Values from experiment

- CaNa2P2O7(H2O)4 (canaphite): monoclinic angle β (measured) 106 °
- Li2CO3 (298 K): monoclinic angle β (measured) 115 °
- FeTe2O5Br: monoclinic angle β (measured) 108 °
- Pb2P2S6 (monoclinic): monoclinic angle β (measured) 92 °
- MoO3(H2O)2 (sidwillite): monoclinic angle β (measured) 92 °
- Al(UO2)2(PO4)2(OH)(H2O)8 (threadgoldite, monoclinic): monoclinic angle β (measured) 111 °
- La2Ti2O7: monoclinic angle β (measured) 99 °
- KYGeS4 (monoclinic, 115 K): monoclinic angle β (measured) 107 °
- WO3 (monoclinic, 298 K): monoclinic angle β (measured) 91 °
- ZnAs2O4 (leiteite): monoclinic angle β (measured) 91 °
- FeSiO3 (clinoferrosilite, 298 K): monoclinic angle β (measured) 108 °
- Mo2.065S3 (monoclinic average subcell of twinned crystal, true symmetry triclinic, 110 K): monoclinic angle β (measured) 102 °
- K4Zr3Te17 (153 K): monoclinic angle β (measured) 115 °
- Sr(IO3)2(H2O): monoclinic angle β (measured) 90 °
- NH4V(HPO4)2 (β): monoclinic angle β (measured) 95 °
- Al3Co (Z-Al3Co (monoclinic)): monoclinic angle β (measured) 108 °
- Ba3NaSi2B6O13(OH)7 (garrelsite): monoclinic angle β (measured) 114 °
- KMnF4(H2O) (298 K): monoclinic angle β (measured) 105 °
- CaAl2Si3O10(H2O)3 (scolecite): monoclinic angle β (measured) 91 °
- Zn2(SeO3)Cl2 (β, monoclinic, 123 K): monoclinic angle β (measured) 100 °
- K3Ga3Ge7Se20 (monoclinic, 153 K): monoclinic angle β (measured) 90 °
- Na8Eu2(Ge2S6)2 (monoclinic): monoclinic angle β (measured) 107 °
- InBr3: monoclinic angle β (measured) 109 °
- NH4AlSi3O8(H2O)0.5 (buddingtonite, 298 K): monoclinic angle β (measured) 116 °
- Ni50Mn40Sn10 (monoclinic martensite): monoclinic angle β (measured) 94 °
- (PbS)1.12VS2 (monoclinic misfit layer, PbS sublattice): monoclinic angle β (measured) 99 °
- MoO2 (tugarinovite): monoclinic angle β (measured) 120 °
- Sc2(MoO4)3 (powder, monoclinic, low-temperature phase, below 178 K): monoclinic angle β (measured) 125 °
- Ni3Sn4 (Ni3Sn4 type): monoclinic angle β (measured) 104 °
- CaMg(SiO3)2 (diopside): monoclinic angle β (measured) 106 °
- KCuBr3 (monoclinic): monoclinic angle β (measured) 98 °
- K3HNbOF7: monoclinic angle β (measured) 87 °